{"formula": "Cd3As2 (tetragonal, to monoclinic, approximate, 298 K)", "source": "experimental", "transition pressure [GPa]": 4}
{"formula": "HgO (I4/mmm, HgO-II, tetragonal, to NaCl structure, onset on compression)", "source": "experimental", "transition pressure [GPa]": 26}
{"formula": "Sc (to Sc-III, 300 K)", "source": "experimental", "transition pressure [GPa]": 104}
{"formula": "TbPO4 (I41/amd, zircon, to lower-symmetry structure, likely monoclinic; irreversible; increasing pressure)", "source": "experimental", "transition pressure [GPa]": 9.5}